Values from experiment

By experiment, one obtains for MgCl2 (298 K) a formation enthalpy of -644 kJ/mol.